Measured properties

compound, source, work function [eV]
"Te (film, 200 A thick film, thickness-dependent, in 0.1 Torr Ar, relative to W at 4.52 eV)", experimental, 4.62
LaB6 (effective Richardson work function), experimental, 2.66